Reported measurements

Na7Pr6F31 (R-3, Na7Zr6F31 type, rhombohedral, hexagonal axes, along c) | experimental | unit cell c = 9.677 Å
TiSe2 (P-3m1, CdI2 type) | experimental | unit cell a = 3.541 Å, c = 5.986 Å
Ag2MnSnS4 (monoclinic) | experimental | unit cell a = 6.696 Å
KNaCa2Si8O19(H2O)5 (TR03, rhodesite series) | experimental | unit cell a = 6.585 Å, b = 23.776 Å, c = 7.025 Å
TmAlO3 (P63/mmc) | experimental | unit cell a = 3.64 Å, c = 10.51 Å
SmNi4B (P6/mmm, 298 K) | experimental | unit cell c = 6.956 Å
K2Fe(SO4)2(H2O)4 (mereiterite) | experimental | unit cell a = 11.844 Å, b = 9.556 Å, c = 9.947 Å
ZrS2 (P-3m1, CdI2 type) | experimental | unit cell a = 3.68 Å, c = 5.85 Å